LiMgBi
Band gap: 0.4 eV

Li2CdSiS4
Band gap: 3.76 eV